The energy gap of Ti₇₀Nb₃₀ is 0 eV, as it is metallic. How wide is the energy gap in niobium dioxide? It's 0.88 eV.